Reported measurements

## CsBr
Measured results
bulk modulus: 16 GPa

## MgO (Fm-3m, periclase)
Measured results
bulk modulus: 160 GPa